Values from experiment

By experiment, one obtains for MgAl2O4 (Fd-3m, at 589 nm, spinel, mean of principal indices) a refractive index of 1.7.

Measurements on CaMgSi2O6 (diopside, yellow light, middle principal value) yield a refractive index of 1.7.

By experiment, one obtains for MgB6O10(H2O)5 (at 589 nm, aksaite, least principal value) a refractive index of 1.5.

Measurements on Co(NH3)5Cl3 (least principal value) yield a refractive index of 1.7.

By experiment, one obtains for CaAl4O7 (at 589 nm, β, probably orthorhombic, middle principal value) a refractive index of 1.7.

Measurements on BaSO4 (at 589.3 nm, middle principal value) yield a refractive index of 1.6.

By experiment, one obtains for FeCr2O4 (at 589 nm, chromite, synthetic end member) a refractive index of 2.1.

Measurements on Ca3MgSi2O8 (at 589 nm, merwinite, greatest principal value) yield a refractive index of 1.7.

By experiment, one obtains for LiAlSiO4 (at 589 nm, eucryptite, natural mineral, along c) a refractive index of 1.6.

By experiment, one obtains for Pb3CuCl2O2(OH)2 (at 589 nm, chloroxiphite, greatest principal value) a refractive index of 2.2.

Measurements on FeMgSi2O6 (at 589 nm, greatest principal value) yield a refractive index of 1.7.

Measurements on KH2PO4 (at 500 nm, in the basal plane) yield a refractive index of 1.5.

By experiment, one obtains for Li2SO4(H2O) (at 1709 nm, greatest principal value, 298 K) a refractive index of 1.5.

By experiment, one obtains for Li2SO4 (at 589 nm, monoclinic, anisotropic crystal) a refractive index of 1.5.

By experiment, one obtains for KAlSi3O8 (at 589 nm, high sanidine, middle principal value) a refractive index of 1.5.

Measurements on InSb (at 1060 nm, 298 K) yield a refractive index of 4.2.

Measurements on Pb4(UO2)8(PO4)6O3(H2O)12 (dewindtite, least principal value) yield a refractive index of 1.8.

By experiment, one obtains for Cu (at 395 nm, bulk metal) a refractive index of 1.2.

By experiment, one obtains for NaBePO4 (at 589 nm, beryllonite, mean index, approximate) a refractive index of 1.6.

By experiment, one obtains for Zn(OH)2 (at 589 nm, sweetite, along c) a refractive index of 1.6.

By experiment, one obtains for NaCa2Fe5Mg(PO4)6(H2O)2 (at 589 nm, wicksite) a refractive index of 1.7.

Measurements on (NH4)3HP2O7(H2O)1 (P-1, at 589 nm, triclinic, middle principal value) yield a refractive index of 1.5.

By experiment, one obtains for SiO2 (amorphous, at 400000 nm, fused silica) a refractive index of 2.

By experiment, one obtains for FeF2 (at 589 nm, in the basal plane) a refractive index of 1.5.